Laboratory data

Experiments find that Cu (600 K) has a thermal conductivity of 370 W/(m K).